Measured properties

ZnAs2 (monoclinic, direct, exciton series limit, E parallel c, exciton reflection spectra, along c, 4.2 K) | experimental | band gap 1.05 eV
HgGaInS4 (hexagonal) | experimental | band gap 2.41 eV
CdTe (extrapolated to 0 K, from slope of diode recombination current, saturation current activation, 0 K) | experimental | band gap 1.6 eV
CdGa2S4 (I-4, defect chalcopyrite, indirect, E parallel c, polarized optical absorption, along c) | experimental | band gap 3.05 eV
ZnS (direct, 300 K) | experimental | band gap 3.68 eV
Cd3Bi10S18 | experimental | band gap 1.69 eV
InSb | experimental | band gap 0.24 eV
Pb9Sb8S21 (semseyite) | experimental | band gap 1.5 eV